Experimental results

## Ir (191Ir 82 keV line, against 191Pt/Pt source, for Ir, 4.2 K)
Measured results
isomer shift: 0.654 mm/s

## TbCo3FeB (2c site, relative to alpha-Fe, for Fe, 85 K)
Measured results
isomer shift: -0.018 mm/s

## EuB6 (151Eu, Eu2+, against Eu2O3, for Eu, 4.2 K)
Measured results
isomer shift: -13.56 mm/s

## Na2Fe5Si8O24H2 (riebeckite, relative to Fe foil, Fe2+ at M(3), for Fe, 298 K)
Measured results
isomer shift: 1.1 mm/s